composition	bond length (measured) [Å]
Rb5Zr4F21 (average, first ZrF7 polyhedra site, for Zr-F)	2.06